Laboratory data

formula, source, refractive index
"InP (F-43m, at 1240 nm, zincblende)", measured, 3.22
"BaSi2O5 (at 589 nm, middle principal value)", measured, 1.612